Laboratory data

Experiments find that NaK3FeCl6 (R-3c, at 671 nm, rinneite, in the basal plane) has a refractive index of 1.5836.

Experiment gives KNbO3 (at 532.1 nm, point group mm2, middle principal value) a refractive index of 2.3224.

Experiment gives Na2Cu(SO4)2(H2O)2 (at 589 nm, middle principal value) a refractive index of 1.578.

Experiment gives Eu(BrO3)3(H2O)9 (at 589 nm, least principal value) a refractive index of 1.551.

Experiments find that Mg(UO2)2(PO4)2(H2O)8 (at 589 nm, meta-saléeite, natural mineral, biaxial, middle principal value) has a refractive index of 1.57.

Experiments find that CdTe (polycrystal, at 5000 nm, chemical vapour deposited) has a refractive index of 2.67.

Experiments find that Mg(OH)2 (at 589 nm, brucite, along c) has a refractive index of 1.581.

Experiment gives CaHPO4 (at 589 nm, middle principal value) a refractive index of 1.615.

Experiment gives ZnO (at 400 nm, along c) a refractive index of 2.23.

Experiment gives Mn5(AsO4)2(OH)4 (at 589 nm, arsenoclasite, middle principal value) a refractive index of 1.81.

Experiments find that SiO2 (amorphous, at 550 nm, fused silica, Corning 7940) has a refractive index of 1.46.

Experiment gives Al2SiO5 (at 589 nm, andalusite, single value) a refractive index of 1.64.